Laboratory data

When K2.35Cu0.825(Cu3O)2(PO4)4 (P21/c, X-ray density) is measured, the density is 3.925 g/cm³.
Researchers measured Cu0.58Pb12.72Sb7.04Bi0.24S24 (meneghinite, calculated from X-ray cell) and found that its density is 6.393 g/cm³.
Researchers measured Sc2O3 (historical specific gravity, 1870s-1880s) and found that its density is 3.864 g/cm³.
Researchers measured RbCl (181 K) and found that its density is 2.8346 g/cm³.
When PbS (Fm-3m, galena, calculated from X-ray cell) is measured, the density is 7.6 g/cm³.
Researchers measured Nd4Re2O11 (P42/n, directly measured density) and found that its density is 8.14 g/cm³.
Researchers measured Pb5(AsO4)3Cl (clinomimetesite, specific gravity) and found that its density is 7.1 g/cm³.
Researchers measured GaTlSnS4 (α, monoclinic) and found that its density is 4.695 g/cm³.
When PtAs2 (Pa-3, sperrylite, natural mineral, typical average) is measured, the density is 10.58 g/cm³.
When KPF6 (298 K) is measured, the density is 2.55 g/cm³.
When Lu2SiO5 (Pr-doped) is measured, the density is 7.4 g/cm³.
When CsRh(SO4)2(H2O)12 is measured, the density is 2.238 g/cm³.